According to lab measurements, Ni ((111) face, initial heat, vanishing coverage, dissociative, for H2) has a heat of adsorption of 85 kJ/mol.
In the laboratory, Re (for CO, 298 K) shows a heat of adsorption of 272 kJ/mol.
According to lab measurements, TiO2 (powder, molecular adsorption, for N2) has a heat of adsorption of 25 kJ/mol.
In the laboratory, Pd ((110) face, low coverage, for CO) shows a heat of adsorption of 167 kJ/mol.
In the laboratory, Pd ((111) face, low coverage, for O2, 300 K) shows a heat of adsorption of 205 kJ/mol.
According to lab measurements, Pd ((100) face, terrace sites, vicinal 2.5 deg, <100> steps, zero coverage limit, for Xe) has a heat of adsorption of 37.2 kJ/mol.
According to lab measurements, Ta (polycrystal, low coverage, for CO2, 298 K) has a heat of adsorption of 750 kJ/mol.
In the laboratory, MgO ((100) face, for H2O) shows a heat of adsorption of 63 kJ/mol.